Experimental results

- Y2O3 (film, at 550 nm, indicative, varies with preparation): refractive index (measured) 1.8
- V2O5 (film, at 600 nm, sol-gel spin-coated, acetone added to sol, annealed 320 C): refractive index (measured) 2.2
- CaHPO4 (at 589 nm, middle principal value): refractive index (measured) 1.6
- MnS (P63mc, at 589 nm, wurtzite, average over directions): refractive index (measured) 2.5
- Ag (film, at 2000 nm): refractive index (measured) 0.48
- Sb2Se3 (amorphous, at 1550 nm): refractive index (measured) 3.3
- CaMg(PO4)F (C2/c, at 589 nm, isokite, middle principal value): refractive index (measured) 1.6
- Mn2NaSi3O8(OH) (P-1, at 589 nm, serandite, middle principal value): refractive index (measured) 1.7
- Ni3(AsO4)2(H2O)8 (C2/m, at 589 nm, annabergite, least principal value): refractive index (measured) 1.6
- Al2SiO4F2 (Pnma, topaz, red light, natural Schneckenstein crystal, least principal value): refractive index (measured) 1.6
- LiNbO3 (at 435.8 nm, doped with 5 mol% MgO, Li/Nb = 0.97, along c): refractive index (measured) 2.3
- ZnS (film, at 550 nm): refractive index (measured) 2.4
- LiTiCl4 (greatest principal value): refractive index (measured) 1.9
- KBr (at 21180 nm, 293 K): refractive index (measured) 1.5
- Sb2O3 (at 589 nm, middle principal value): refractive index (measured) 2.4
- Zn2SiO4 (R-3, at 589 nm, willemite, along c): refractive index (measured) 1.7
- Mg9B2O12(H2O)8 (at 589 nm, wightmanite, middle principal value): refractive index (measured) 1.6
- As2O3 (P21/c, at 589 nm, claudetite, least principal value): refractive index (measured) 1.9
- KH2AsO4 (at 589.3 nm, in the basal plane): refractive index (measured) 1.6
- H4K2Al3(PO4)5(H2O)11 (at 589 nm, least principal value): refractive index (measured) 1.5
- FePO4(H2O)2 (Pbca, at 589 nm, strengite, natural mineral, greatest principal value): refractive index (measured) 1.7
- Al6Si2O13 (at 589 nm, mullite, single value): refractive index (measured) 1.6
- CuSO4(H2O)5 (at 589 nm, least principal value): refractive index (measured) 1.5
- TlBr0.457I0.543 (at 690.7 nm, 298 K): refractive index (measured) 2.5
- LiAlPO4F (P-1, at 589 nm, amblygonite, greatest principal value): refractive index (measured) 1.6
- TiO2 (P42/mnm, at 546 nm, rutile, in the basal plane, 293 K): refractive index (measured) 2.7
- TiO2 (P42/mnm, at 550 nm, rutile, along c): refractive index (measured) 3
- Na0.2Ca0.8Al1.8Si2.2O8 (at 589 nm, plagioclase (bytownite), high-temperature, middle principal value): refractive index (measured) 1.6
- RbH2AsO4 (at 1000 nm, along c): refractive index (measured) 1.5
- SiO2 (amorphous, at 63.58 nm, glass): refractive index (measured) 0.88
- LiAlSi2O6 (at 589 nm, spodumene, natural gem-quality, least principal value): refractive index (measured) 1.7
- SiO2 (amorphous, at 3300 nm, fused silica, Corning 7940): refractive index (measured) 1.4